Measured properties

[measured] S (polycrystal, 80 K): thermal conductivity = 0.65 W/(m K)
[measured] Al70Ni15Co15 (decagonal quasicrystal, in the basal plane, 298 K): thermal conductivity = 2.5 W/(m K)
[measured] Bi (rhombohedral, 523 K): thermal conductivity = 7.5 W/(m K)
[measured] TaN (hcp): thermal conductivity = 8.6 W/(m K)
[measured] RbCl (polycrystal, pressed at 8000 atm, 273 K): thermal conductivity = 2.1 W/(m K)
[measured] Au (nominal value, 300 K): thermal conductivity = 320 W/(m K)
[measured] Ti3SiC2 (ceramic, hexagonal MAX phase, 298 K): thermal conductivity = 43 W/(m K)
[measured] Nb2Be17 (polycrystal, 922 K): thermal conductivity = 31 W/(m K)
[measured] Gd3Sc2Ga3O12 (Nd-doped): thermal conductivity = 4.9 W/(m K)
[measured] Al2O3 (CVD coating material): thermal conductivity = 34 W/(m K)
[measured] CaMgSi2O6 (diopside, natural, 298 K): thermal conductivity = 4 W/(m K)
[measured] B12As2 (film, icosahedral, rhombohedral, CVD film on 6H-SiC grown at 1275 C, 298 K): thermal conductivity = 15 W/(m K)